{"formula": "Fe ((111) face, binding energy relative to free H atom, for H)", "source": "measured", "heat of adsorption [eV]": 2.8}
{"formula": "NaCl ((001) face, single adatom, deduced with nucleation model, for Au)", "source": "measured", "heat of adsorption [eV]": 0.49}
{"formula": "Mo (polycrystal, desorption activation energy from mean surface lifetime, for Br, 1430 to 1625 K)", "source": "measured", "heat of adsorption [eV]": 3.7}
{"formula": "Ni (film, surface cleanliness not verified spectroscopically, for C2H4)", "source": "measured", "heat of adsorption [eV]": 2.5}
{"formula": "Cu (for CO)", "source": "measured", "heat of adsorption [eV]": 0.6}
{"formula": "Co ((1010) face, binding energy relative to free H atom, for H)", "source": "measured", "heat of adsorption [eV]": 2.65}